As measured, Mn3Cu0.6Nb0.15Ge0.25N (polycrystal, antiperovskite, maximum magnitude, in negative expansion range, 165 to 210 K) is found to have a linear thermal expansion coefficient of -20 10⁻⁶/K.

As measured, Si3N4 (amorphous, film, LPCVD, 4-8 at% H) is found to have a linear thermal expansion coefficient of 1.6 10⁻⁶/K.

Al3.92Cr0.50Si1.58O9.79 (mullite, about 10 wt% Cr2O3, along a, 573 to 1273 K) was studied experimentally, and its linear thermal expansion coefficient equals 3.6 10⁻⁶/K.

Si3N4 (whisker, typical value) was studied experimentally, and its linear thermal expansion coefficient equals 3.8 10⁻⁶/K.

Mo (293 K) was studied experimentally, and its linear thermal expansion coefficient equals 4.8 10⁻⁶/K.

HgTe (400 K) was studied experimentally, and its linear thermal expansion coefficient equals 4.8 10⁻⁶/K.

As measured, SiO2 (amorphous, average) is found to have a linear thermal expansion coefficient of 0.5 10⁻⁶/K.

As measured, ZrN (fcc) is found to have a linear thermal expansion coefficient of 7.2 10⁻⁶/K.

As measured, CeO2 (Fm-3m, powder, fluorite, 298 to 1473 K) is found to have a linear thermal expansion coefficient of 12 10⁻⁶/K.

As measured, Al6Si2O13 (ceramic, mullite, 298 to 1173 K) is found to have a linear thermal expansion coefficient of 4.3 10⁻⁶/K.

Nb (Im-3m, bcc, impure sample, 0.93% Sn and 0.26% Fe, 273 to 373 K) was studied experimentally, and its linear thermal expansion coefficient equals 7.2 10⁻⁶/K.

As measured, Sn (323 K) is found to have a linear thermal expansion coefficient of 23 10⁻⁶/K.

Ho (293 K) was studied experimentally, and its linear thermal expansion coefficient equals 10 10⁻⁶/K.

As measured, Cr0.83Fe0.17 (film, electrodeposited, 18% Fe taken as weight percent, 293 to 473 K) is found to have a linear thermal expansion coefficient of 8.8 10⁻⁶/K.

Ba (bcc, 293 K) was studied experimentally, and its linear thermal expansion coefficient equals 19 10⁻⁶/K.

C (graphite, along c) was studied experimentally, and its linear thermal expansion coefficient equals 29 10⁻⁶/K.